Measured properties

Q: What band gap has been measured for BaO (123 to 303 K)?
A: 3.8 eV.

Task: give the experimental result for SrO.
Answer: band gap 5.7 eV

Q: What band gap has been measured for GaAs0.35Sb0.65 (polycrystal, optical, 300 K)?
A: 0.71 eV.

Q: What band gap has been measured for WS2 (bulk, indirect)?
A: 1.4 eV.

Q: What band gap has been measured for Si (indirect, T approaching 0 K, 0 K)?
A: 1.17 eV.

Task: give the experimental result for LiInTe2 (chalcopyrite).
Answer: band gap 1.46 eV

Task: give the experimental result for GaAs (cubic, direct, 300 K).
Answer: band gap 1.42 eV

Task: give the experimental result for BiOCl.
Answer: band gap 3.44 eV

Task: give the experimental result for Cu2BaSnS4.
Answer: band gap 1.95 eV

Q: What band gap has been measured for As2S3 (orpiment, approximate)?
A: 2.6 eV.

Task: give the experimental result for BeO.
Answer: band gap 10.4 eV

Q: What band gap has been measured for AlSb (F-43m, zincblende)?
A: 1.7 eV.